{"formula": "PrMnSi2 (Cmcm, TbFeSi2 type, for Mn)", "source": "lab-measured", "ordered moment [μB]": 2.35}
{"formula": "Pr3Co11B4 (P6/mmm, 2c site, for Co, 2 K)", "source": "lab-measured", "ordered moment [μB]": 1.7}
{"formula": "LiCu2O2 (amplitude of sinusoidally modulated moment, between TN2 and TN1, for Cu, along c)", "source": "lab-measured", "ordered moment [μB]": 0.3}
{"formula": "MnI2 (P-3m1, CdI2 type, helimagnetic phase, for Mn)", "source": "lab-measured", "ordered moment [μB]": 4.6}
{"formula": "Fe4N (face-centre Fe site, approximate, for Fe)", "source": "lab-measured", "ordered moment [μB]": 2}
{"formula": "Fe0.1Ni0.9 (polycrystal, disordered, for Fe, 298 K)", "source": "lab-measured", "ordered moment [μB]": 2.58}
{"formula": "TmFe2H3.5 (saturation, T near 0 K; negative means opposite to rare earth, for Tm)", "source": "lab-measured", "ordered moment [μB]": 3.8}
{"formula": "NdCo2.5Fe1.5B (6i site, for Fe, 2 K)", "source": "lab-measured", "ordered moment [μB]": 1.2}
{"formula": "CeP (at T = 0, for Ce)", "source": "lab-measured", "ordered moment [μB]": 0.8}
{"formula": "YCo4B (6i site, for Co, 2 K)", "source": "lab-measured", "ordered moment [μB]": 0.6}
{"formula": "EuO (Fm-3m, rock salt, for Eu)", "source": "lab-measured", "ordered moment [μB]": 6.9}
{"formula": "Tb0.75Y0.25Co3B2 (for Tb, 7 K)", "source": "lab-measured", "ordered moment [μB]": 2.4}